Measured properties

Researchers measured Si (n-type, highest reported value, with HfSi) and found that its Schottky barrier for electrons is 0.53 eV.
Researchers measured GaAs (with Ti, 300 K) and found that its Schottky barrier for electrons is 0.82 eV.